Q: What defect level below the conduction band has been measured for Si (donor, ground state (lowest 1S level), for P)?
A: 45.5 meV.